V (polycrystal, for V, 1578 to 1888 K) by measurement -> activation energy of diffusion 389.3 kJ/mol
CaO (for Ca) by measurement -> activation energy of diffusion 322 kJ/mol
Fe32.8Co67.2 (polycrystal, bcc, ferromagnetic, for Co, 903 to 1153 K) by measurement -> activation energy of diffusion 190.9 kJ/mol
Nb (for V, 1273 to 1673 K) by measurement -> activation energy of diffusion 355.9 kJ/mol
Al (for Cu) by measurement -> activation energy of diffusion 135.2 kJ/mol
Co0.938Ni0.062 (for Ni, 1486 to 1641 K) by measurement -> activation energy of diffusion 302.3 kJ/mol
SiO2 (quartz, for O, 1143 to 1453 K) by measurement -> activation energy of diffusion 195 kJ/mol
Fe (Fm-3m, γ, 0-1.2% As, for As, 1323 to 1573 K) by measurement -> activation energy of diffusion 246.6 kJ/mol